Experimental results

[experimental] Ni2MnIn: magnetic order = ferromagnetic
[experimental] TbAs (Fm-3m, NaCl type, type II): magnetic order = antiferromagnetic
[experimental] Fe2Cr0.99Mn0.01Al (B2 type, disordered): magnetic order = ferromagnetic
[experimental] UPt2Sn (P63/mmc, ZrPt2Al type): magnetic order = antiferromagnetic